NaHSO4(H2O) (monoclinic) by measurement -> density 2.103 g/cm³
GdB6 (Pm-3m, cubic, CsCl type) by measurement -> density 5.3 g/cm³
Ca2B5SiO9(OH)5 (howlite, given as specific gravity) by measurement -> density 2.6 g/cm³
K4Fe(CN)6(H2O)3 by measurement -> density 1.85 g/cm³
PbCN2 (293 K) by measurement -> density 6.6 g/cm³
Cu (0 K) by measurement -> density 9.018 g/cm³
SiO2 (high tridymite (hexagonal), high-temperature phase, stable 870-1470 C) by measurement -> density 2.228 g/cm³
Ti2GaN (211 MAX phase, theoretical density from lattice parameters) by measurement -> density 5.75 g/cm³
Cu3TmSe3 (trigonal, Cu2Gd2/3Se2 type) by measurement -> density 7.2 g/cm³
MgCl2(H2O)6 (bischofite, monoclinic) by measurement -> density 1.6 g/cm³
Ga by measurement -> density 5.98 g/cm³
Si (film, polycrystalline CVD film, approximate) by measurement -> density 2.3 g/cm³
Nb5Si3 (α, tetragonal) by measurement -> density 7.09 g/cm³
NaCl (solid at melting point, 1073.8 K) by measurement -> density 1.91 g/cm³
KH by measurement -> density 1.42 g/cm³
ZnS (β, cubic) by measurement -> density 4.1 g/cm³